Experimental results

Experiment gives Si (intrinsic diffusion conditions, for Al) a diffusion prefactor D0 of 8 cm²/s.